{"formula": "LaCl3 (P63/m)", "source": "measured", "density [g/cm³]": 3.86}
{"formula": "CuSCN", "source": "measured", "density [g/cm³]": 2.84}
{"formula": "ZrSiO4 (zircon, natural gem, colourless, Sri Lanka)", "source": "measured", "density [g/cm³]": 4.687}
{"formula": "Pb3Sb2S6 (monoclinic)", "source": "measured", "density [g/cm³]": 6.3}
{"formula": "Sr3Ce(PO4)(CO3)3 (daqingshanite-(Ce), trigonal, directly measured, natural mineral)", "source": "measured", "density [g/cm³]": 3.81}
{"formula": "Cu(NH3)2(N3)2", "source": "measured", "density [g/cm³]": 1.91}
{"formula": "ZrCo", "source": "measured", "density [g/cm³]": 7.7}
{"formula": "CdAl2Se4 (Fd-3m, spinel, high-pressure phase, made at 4.5 GPa and 400 C)", "source": "measured", "density [g/cm³]": 5.13}
{"formula": "NaFe3Al6B3Si6O30F (buergerite (tourmaline), average for natural mineral)", "source": "measured", "density [g/cm³]": 3.3}
{"formula": "AgCd2GaS4 (orthorhombic, from X-ray cell)", "source": "measured", "density [g/cm³]": 4.726}
{"formula": "Mg3Cr2Al18 (Fd-3m, experimental, not X-ray)", "source": "measured", "density [g/cm³]": 2.8}
{"formula": "CoAl", "source": "measured", "density [g/cm³]": 6.07}
{"formula": "Gd (P63/mmc, hcp, 298 K)", "source": "measured", "density [g/cm³]": 7.898}
{"formula": "Al (Fm-3m, fcc, 99.97% purity, 293 K)", "source": "measured", "density [g/cm³]": 2.6996}
{"formula": "Am (listed as specific gravity)", "source": "measured", "density [g/cm³]": 13.67}
{"formula": "Ba6Gd2Al4O15 (monoclinic, X-ray density)", "source": "measured", "density [g/cm³]": 5.717}
{"formula": "W2C (hexagonal close-packed)", "source": "measured", "density [g/cm³]": 17.34}
{"formula": "Na2SO4(H2O)10 (293 K)", "source": "measured", "density [g/cm³]": 1.492}
{"formula": "K2Ni(CN)4(H2O) (284 K)", "source": "measured", "density [g/cm³]": 1.875}
{"formula": "Co2(PO4)Cl (C2/c)", "source": "measured", "density [g/cm³]": 3.92}
{"formula": "Cu2BaGeS4 (trigonal, from lattice parameters)", "source": "measured", "density [g/cm³]": 4.43}
{"formula": "CaSiO3 (wollastonite, natural mineral, about 3% of Ca replaced by Fe, Mn, Mg, Na)", "source": "measured", "density [g/cm³]": 2.922}
{"formula": "MgSiO3 (clinoenstatite, 298 K)", "source": "measured", "density [g/cm³]": 3.192}
{"formula": "Mn23.4Pd54.6P22 (amorphous)", "source": "measured", "density [g/cm³]": 8.84}
{"formula": "Na2BeSi2O6 (chkalovite)", "source": "measured", "density [g/cm³]": 2.662}
{"formula": "Si2Te3 (hexagonal)", "source": "measured", "density [g/cm³]": 4.5}
{"formula": "P (violet)", "source": "measured", "density [g/cm³]": 2.3}
{"formula": "NaBH4 (cubic)", "source": "measured", "density [g/cm³]": 1.07}
{"formula": "Eu2(SO4)3 (sample not very pure, 296 K)", "source": "measured", "density [g/cm³]": 3.997}
{"formula": "HfC (Fm-3m, rocksalt, 298 K)", "source": "measured", "density [g/cm³]": 12.3}
{"formula": "KI (Fm-3m, B1)", "source": "measured", "density [g/cm³]": 3.13}
{"formula": "MnCa6(Be2O(OH))2(Si3O10)2 (Pnma, harstigite)", "source": "measured", "density [g/cm³]": 3.16}